Measured properties

[experimental] MnI2 (for Mn, 60 to 298 K): effective paramagnetic moment = 5.88 μB
[experimental] TiBe1.9Cu0.1 (for Ti, 35 to 120 K): effective paramagnetic moment = 1.72 μB